Measured properties

W ((110) face, desorption activation energy at zero coverage, most strongly bound β2 state, for CO) by measurement -> heat of adsorption 66 kcal/mol
Pt ((111) face, low coverage, molecular adsorption, for NO) by measurement -> heat of adsorption 27 kcal/mol
Ni (Fm-3m, (111) face, fcc, for N) by measurement -> heat of adsorption 135 kcal/mol
Pd (film, initial heat at zero coverage, evaporated film, for H2) by measurement -> heat of adsorption 27 kcal/mol